{"formula": "InAs (Zn and Se together, Zn/Se = 3:1, for Zn+Se, 1173 K)", "source": "measured", "solid solubility [per cm³]": 1.47e+21}